Experimental results

According to lab measurements, Na0.99Ca0.01Al1.01Si2.99O8 (plagioclase (albite), radio frequency) has a static permittivity of 5.45. In the laboratory, SiO2 (quartz, in the basal plane, 293 K) shows a static permittivity of 4.34. In the laboratory, Al2O3 (ceramic, 99.9% alumina) shows a static permittivity of 9.8. According to lab measurements, Ta2O5 (film, anodic oxide) has a static permittivity of 24. In the laboratory, Si (at 0.1 GHz) shows a static permittivity of 11.8. According to lab measurements, SrTiO3 (film, perovskite, paraelectric) has a static permittivity of 140. According to lab measurements, (NH4)2BeF4 (at 100 kHz, along c, 293 K) has a static permittivity of 9.2. In the laboratory, Na0.47K0.47Li0.06Nb0.94Ta0.06O3 (ceramic) shows a static permittivity of 570. According to lab measurements, BaO (Fm-3m, rocksalt) has a static permittivity of 34. According to lab measurements, CdS (hexagonal, in the basal plane) has a static permittivity of 9.35. In the laboratory, Mg2SiO4 (ceramic, forsterite, commercial microwave dielectric ceramic) shows a static permittivity of 6.3. According to lab measurements, Al6Si2O13 (mullite) has a static permittivity of 7.3.